SiO2 (amorphous, fused silica, 298 K) | lab-measured | bulk modulus 36.9 GPa
MgCu2 (adiabatic, from single-crystal elastic constants, 400 K) | lab-measured | bulk modulus 86 GPa